Measured properties

- PrV2Al20 (residual resistivity ratio about 18): superconducting temperature (experimental) 0.039 K
- Nb3Sn: superconducting temperature (experimental) 18.05 K
- Li2Pd3B0.95Al0.05 (P4332, polycrystal, zero magnetic field): superconducting temperature (experimental) 7.3 K
- Zn (zero field): superconducting temperature (experimental) 0.85 K
- UPd2Al3 (approximate): superconducting temperature (experimental) 2 K
- FeSe (11-type): superconducting temperature (experimental) 8 K
- UPt3 (ambient pressure): superconducting temperature (experimental) 0.54 K
- SmRh4B4 (CeCo4B4 type): superconducting temperature (experimental) 2.7 K
- NbN (film, 5 nm thick film, mean-field Tc from fluctuation fit): superconducting temperature (experimental) 10.6 K
- (Bi1.6Pb0.4)Sr2Ca2Cu3O10: superconducting temperature (experimental) 107 K
- HfIrSi (C37 (Co2Si type)): superconducting temperature (experimental) 3.5 K
- YbBa2Cu3O7 (orthorhombic 1-2-3, zero resistance): superconducting temperature (experimental) 85.6 K
- Tl2Ba2CuO6 (2201): superconducting temperature (experimental) 85 K
- TmBa2Cu3O7 (ceramic, zero resistance, oxygen content given only as O(9-y)): superconducting temperature (experimental) 90 K
- TiO1.06 (Fm-3m, NaCl type): superconducting temperature (experimental) 0.94 K
- YBa2Cu2.85Ni0.15O7 (ceramic, nominal composition, oxygen content 7-delta): superconducting temperature (experimental) 78.2 K